Experimental results

| formula | bond length [Å], lab-measured |
|---|---|
| SbCl3 (Pnma, β, two equivalent longer covalent bonds, for Sb-Cl) | 2.368 |
| YC2 (I4/mmm, CaC2 type, for Y-C, 297 K) | 2.447 |
| P2O5 (layer structure polymorph, bridging O, for P-O) | 1.56 |
| In2O3 (Mn2O3 type, for In-O) | 2.15 |
| NaH (for Na-H) | 2.44 |
| CaIrO3 (orthorhombic, four long equatorial bonds of distorted octahedron, for Ir-O) | 2.06 |
| KXeO3F (for Xe-O) | 1.77 |
| Fe3(SO4)4(H2O)14 (P-1, roemerite, S(1)-O(1), for S-O) | 1.501 |
| BiH(PO3)4 (one long terminal bond, probably P-OH, for P-O) | 1.542 |
| BaNd2ZnO5 (I4/mcm, for Zn-O) | 1.944 |
| U2N2S (P-3m1, La2O3 type, for U-N) | 2.28 |
| Li3BN2 (P21/c, for B-N) | 1.339 |
| BaCdO2 (shortest Cd-O, 2 of 5 neighbours, for Cd-O) | 2.23 |
| FeLi3N2 (Ibam, for Fe-N) | 1.957 |
| Er3Fe5O12 (Ia-3d, garnet, shorter of two R-O distances, for Er-O, 673 K) | 2.351 |
| YBa2Cu3O6.35 (P4/mmm, tetragonal, Cu(1)-O(1) bond, for Cu-O) | 1.786 |
| Si3N4 (for Si-N) | 1.72 |
| CrO2 (P42/mnm, rutile, four bonds to shared edges, for Cr-O) | 1.92 |
| Y0.4Pr0.6Ba2Cu3O7 (orthorhombic, Pr-O(3) bond, shared Y/Pr site, for Pr-O) | 2.4273 |
| Na (for Na-Na) | 3.68 |
| Mo6Te8 (rhombohedral, intracluster d1, longer Mo-Mo bond in Mo6 octahedron, for Mo-Mo) | 2.772 |
| CuCl2(H2O)2 (eriochalcite, to H2O, square-planar bond, for Cu-O) | 1.93 |
| Mn3Cu0.3Ge0.7N (antiperovskite, approximate PDF peak position, for Mn-N, 300 K) | 1.9 |
| C (Fd-3m, diamond, for C-C, 298 K) | 1.55 |
| U(BO3)2 (C2/c, one of three inequivalent B-O distances, for B-O) | 1.377 |
| MoTe2 (P21/m, high-temperature monoclinic, within zigzag metal chain, for Mo-Mo) | 2.9 |
| ZnO (for Zn-O) | 1.976 |
| P (Hittorf (violet), monoclinic, mean, for P-P) | 2.219 |
| CaPdF4 (I4/mcm, KBrF4 type, for Ca-F) | 2.4 |
| TmCo2Si2 (I4/mmm, ThCr2Si2 type, for Co-Si) | 2.262 |
| Yb (Im-3m, β, bcc (A2), for Yb-Yb, 1047 K) | 3.845 |
| NaAlSi3O8 (low albite, mean, tetrahedral T1m site, for Si-O) | 1.609 |